Laboratory data

- Be (hcp, 273 to 373 K): linear thermal expansion coefficient (measured) 12.3 10⁻⁶/K
- HfC (Fm-3m, rocksalt, 298 K): linear thermal expansion coefficient (measured) 6.1 10⁻⁶/K
- Y (α, along c, 298 K): linear thermal expansion coefficient (measured) 19.7 10⁻⁶/K
- TaC (ceramic, 298 to 2273 K): linear thermal expansion coefficient (measured) 7.3 10⁻⁶/K
- BaSnB2O6 (ceramic, low-temperature cofired ceramic): linear thermal expansion coefficient (measured) 5.4 10⁻⁶/K
- CrOCl (along b, 78 to 300 K): linear thermal expansion coefficient (measured) 15 10⁻⁶/K
- Al23O27N5 (ceramic, spinel-type ALON, mean value to this temperature, 1073 K): linear thermal expansion coefficient (measured) 7.432 10⁻⁶/K
- BeO (ceramic, 99.5% purity substrate): linear thermal expansion coefficient (measured) 6.7 10⁻⁶/K
- TiC (polycrystal, approximate mean value, 298 to 1273 K): linear thermal expansion coefficient (measured) 7.2 10⁻⁶/K
- CrOBr (FeOCl type, along b, 78 to 300 K): linear thermal expansion coefficient (measured) 20 10⁻⁶/K
- TaC (mean coefficient): linear thermal expansion coefficient (measured) 6.3 10⁻⁶/K
- W2C (orthorhombic): linear thermal expansion coefficient (measured) 5.8 10⁻⁶/K
- SiC (along a, 298 K): linear thermal expansion coefficient (measured) 3.2 10⁻⁶/K
- MoSi2 (298 to 1773 K): linear thermal expansion coefficient (measured) 9 10⁻⁶/K
- Cr0.65Mo0.35 (well-annealed alloy, provisional values, 293 K): linear thermal expansion coefficient (measured) 5.7 10⁻⁶/K
- Al2O3 (R-3c, ceramic, corundum, 99.5 wt% alumina, commercial substrate, 298 to 1073 K): linear thermal expansion coefficient (measured) 7.6 10⁻⁶/K
- Ni (typical value, moderate temperatures): linear thermal expansion coefficient (measured) 13 10⁻⁶/K
- Ho (in the basal plane, 293 K): linear thermal expansion coefficient (measured) 3.5 10⁻⁶/K
- ZnO (approximate value, along a, 273 to 673 K): linear thermal expansion coefficient (measured) 5.5 10⁻⁶/K
- Al2O3 (alumina substrate material): linear thermal expansion coefficient (measured) 6.7 10⁻⁶/K
- ZrC (approximate): linear thermal expansion coefficient (measured) 7.1 10⁻⁶/K
- Bi (in the basal plane, 273 K): linear thermal expansion coefficient (measured) 10.48 10⁻⁶/K
- C (Fd-3m, diamond, 298 to 773 K): linear thermal expansion coefficient (measured) 2.57 10⁻⁶/K
- Ca12Al14O33 (293 to 1273 K): linear thermal expansion coefficient (measured) 8 10⁻⁶/K